{"formula": "Be", "source": "measured", "Young's modulus [GPa]": 307}
{"formula": "Nb (Im-3m, polycrystal, bcc, recrystallized sheet, in vacuum, 477 K)", "source": "measured", "Young's modulus [GPa]": 119}
{"formula": "Ni", "source": "measured", "Young's modulus [GPa]": 193}
{"formula": "TiC (along [100])", "source": "measured", "Young's modulus [GPa]": 476}
{"formula": "MgO (along [110], 298 K)", "source": "measured", "Young's modulus [GPa]": 316}
{"formula": "B (fibre)", "source": "measured", "Young's modulus [GPa]": 385}
{"formula": "Ba0.9Pb0.1TiO3 (ceramic, poled, E1 (E11))", "source": "measured", "Young's modulus [GPa]": 120}
{"formula": "SiC (ceramic, α, sintered with B and C additives, about 98% dense)", "source": "measured", "Young's modulus [GPa]": 410}
{"formula": "CdTe (F-43m)", "source": "measured", "Young's modulus [GPa]": 38}
{"formula": "Ba (polycrystal, 298 K)", "source": "measured", "Young's modulus [GPa]": 13}
{"formula": "Au (approximate)", "source": "measured", "Young's modulus [GPa]": 80}
{"formula": "Si3N4 (ceramic, sintered, density 3.25 g/cm3, 293 K)", "source": "measured", "Young's modulus [GPa]": 280}
{"formula": "Al2O3 (ceramic, 99.5% dense)", "source": "measured", "Young's modulus [GPa]": 370}
{"formula": "C (amorphous, film, amorphous diamond-like carbon)", "source": "measured", "Young's modulus [GPa]": 759}
{"formula": "AgBr (Fm-3m, rock salt, along [111])", "source": "measured", "Young's modulus [GPa]": 18}
{"formula": "AlN (300 K)", "source": "measured", "Young's modulus [GPa]": 345}
{"formula": "Ti0.473Ni0.527 (amorphous, film, approximate value)", "source": "measured", "Young's modulus [GPa]": 93}
{"formula": "Pt (293 K)", "source": "measured", "Young's modulus [GPa]": 167}
{"formula": "Mo2C", "source": "measured", "Young's modulus [GPa]": 540}
{"formula": "Zr55Ti5Al10Ni10Cu20 (amorphous, bulk metallic glass)", "source": "measured", "Young's modulus [GPa]": 86}
{"formula": "Cu (bulk material)", "source": "measured", "Young's modulus [GPa]": 120}
{"formula": "Al2O3 (ceramic, 99.9% pure)", "source": "measured", "Young's modulus [GPa]": 366}
{"formula": "Si3N4 (ceramic, commercial sintered ceramic)", "source": "measured", "Young's modulus [GPa]": 290}
{"formula": "Mo (fibre)", "source": "measured", "Young's modulus [GPa]": 358}
{"formula": "SiC (α, whisker, along fibre axis)", "source": "measured", "Young's modulus [GPa]": 481}
{"formula": "Ag (polycrystal, cast block, average over directions)", "source": "measured", "Young's modulus [GPa]": 76}
{"formula": "Ge (Fd-3m, diamond, along [100], 300 K)", "source": "measured", "Young's modulus [GPa]": 103}
{"formula": "Mo (wire)", "source": "measured", "Young's modulus [GPa]": 353}
{"formula": "Pt (polycrystal, melted, annealed, 298 K)", "source": "measured", "Young's modulus [GPa]": 155}
{"formula": "Ni (polycrystal, 298 K)", "source": "measured", "Young's modulus [GPa]": 193}
{"formula": "Si (film, LPCVD polysilicon, p+ doped)", "source": "measured", "Young's modulus [GPa]": 140}
{"formula": "BaTiO3 (typical value for poled transducer material)", "source": "measured", "Young's modulus [GPa]": 110}